## Cr2O3 (R-3c)
Measured results
unit cell: a = 4.93 Å, c = 13.51 Å

## NaSbF6 (Fm-3m, cubic)
Measured results
unit cell: a = 8.201 Å

## Te(OH)6 (monoclinic)
Measured results
unit cell: b = 9.3 Å

## Co (bulk Co, cubic cell implied, phase not named)
Measured results
unit cell: a = 3.55 Å

## TiFe2 (P63/mmc, C14 (MgZn2 type), 298 K)
Measured results
unit cell: a = 4.769 Å

## IF6SbF6 (powder, cubic)
Measured results
unit cell: a = 6.069 Å

## ErNi0.9Ga1.1 (KHg2 type)
Measured results
unit cell: a = 6.842 Å, b = 4.274 Å, c = 7.365 Å

## Ba4Si3Se9Br2 (hexagonal)
Measured results
unit cell: a = 10.167 Å, c = 12.436 Å

## Na21Mg(SO4)10Cl3 (I-43d, d'ansite)
Measured results
unit cell: a = 15.9 Å

## CuVO3 (α, hexagonal cell)
Measured results
unit cell: a = 12.859 Å, c = 7.186 Å

## Co6Al2(OH)16CO3 (powder, hydrotalcite type, hydrated, interlayer water content not stated; aged coprecipitate)
Measured results
unit cell: a = 3.059 Å, c = 23.578 Å

## Tl0.3MoO3 (blue bronze)
Measured results
unit cell: c = 10.035 Å

## CaAl2Si2O8 (anorthite, synthetic An100)
Measured results
unit cell: a = 8.181 Å, b = 12.873 Å

## BaAl3(PO4)(PO3OH)(OH)6 (gorceixite)
Measured results
unit cell: a = 7.054 Å, c = 17.275 Å

## SiSe2 (SiS2 type)
Measured results
unit cell: a = 9.76 Å, b = 6.03 Å

## Sb3Cl11F4
Measured results
unit cell: a = 12.359 Å, b = 16.48 Å, c = 9.387 Å